Experimental results

[lab-measured] GaAs (n-type, with WN): Schottky barrier for electrons = 0.84 eV
[lab-measured] GaAs (zero bias, CVD W, surface annealed in vacuum at 480 C without AsH3, with W): Schottky barrier for electrons = 0.58 eV